[experimental] In(PO3)3 (monoclinic, experimental density): density = 3.41 g/cm³
[experimental] TlSCN (orthorhombic, 293 K): density = 4.9 g/cm³
[experimental] Be3Al2Si6O18 (beryl, golden variety): density = 2.68 g/cm³
[experimental] FeAs (298 K): density = 7.83 g/cm³
[experimental] Am (hc (double hexagonal close-packed)): density = 13.67 g/cm³
[experimental] Fe2(TeO3)3(H2O)2 (P-1, emmonsite, calculated from X-ray cell): density = 4.719 g/cm³
[experimental] NaCaAlF6(H2O) (thomsenolite): density = 2.982 g/cm³
[experimental] C (Fd-3m, polycrystal, diamond, CVD, 298 K): density = 3.5 g/cm³
[experimental] KHC2 (rhombic): density = 1.37 g/cm³
[experimental] AlN (P63mc, wurtzite, 300 K): density = 3.26 g/cm³
[experimental] (ZrO2)0.97(Y2O3)0.03 (ceramic, sintered, 3 mol% Y2O3, 298 K): density = 6 g/cm³
[experimental] Mg(OH)2 (brucite, 298 K): density = 2.37 g/cm³
[experimental] BaSO4 (filler, printed as specific gravity): density = 4.5 g/cm³
[experimental] MoB (tetragonal): density = 8.8 g/cm³
[experimental] Pu2Ge3 (P6/mmm, pseudo AlB2 type): density = 10.06 g/cm³
[experimental] ThPb3 (Pm-3m, powder, L12, 298 K): density = 12.38 g/cm³
[experimental] Al2O3 (α, theoretical full density): density = 3.984 g/cm³
[experimental] NH4Cl (solid, cubic, 170 K): density = 1.571 g/cm³
[experimental] Mg3Al2(SiO4)3 (Ia-3d, pyrope (garnet)): density = 3.5 g/cm³
[experimental] Nb3B4: density = 7.3 g/cm³
[experimental] MoB2 (hexagonal, theoretical density): density = 7.78 g/cm³
[experimental] RbTiOPO4 (orthorhombic): density = 3.6 g/cm³
[experimental] SnI4 (288 to 298 K): density = 4.46 g/cm³
[experimental] YSi2 (tetragonal, theoretical density): density = 4.39 g/cm³
[experimental] ZnS (polycrystal, CVD from elemental sulfur, preliminary data): density = 4.09 g/cm³
[experimental] CdS (300 K): density = 4.82 g/cm³
[experimental] NaCl (Fm-3m, halite, from X-ray cell): density = 2.166 g/cm³
[experimental] Fe (specific gravity, commercial purity): density = 7.86 g/cm³
[experimental] ThC (cubic, 298 K): density = 10.6 g/cm³
[experimental] Ag (polycrystal, annealed, 99.95% pure, 298 K): density = 10.49 g/cm³
[experimental] NH4Cl (solid, 250 K): density = 1.5371 g/cm³
[experimental] TiC (Fm-3m, NaCl type, theoretical (X-ray) density): density = 4.938 g/cm³